Experiments find that Pd (bulk reference pattern) has a unit cell of a = 3.89 Å.
Experiment gives Mn3GaN (Pm-3m, perovskite) a unit cell of a = 3.898 Å.
Experiment gives Ag6HgSiSe6 (orthorhombic, γ-phase) a unit cell of a = 7.675 Å, b = 7.677 Å, c = 10.854 Å.
Experiment gives Sm(OH)2Cl (1s monoclinic) a unit cell of b = 3.81 Å.
Experiment gives BPO4 (H0_7 type) a unit cell of a = 4.341 Å, c = 6.653 Å.
Experiment gives KCu7TeO4(SO4)5Cl (P4/ncc, nabokoite) a unit cell of a = 9.833 Å, c = 20.591 Å.
Experiment gives Rh2O3 (R-3c, D5_1 type (corundum)) a unit cell of a = 5.11 Å, c = 13.83 Å.
Experiments find that YH1.95 (δ, in two-phase Zr-Y hydride; H content from lattice parameter, 298 K) has a unit cell of a = 5.207 Å.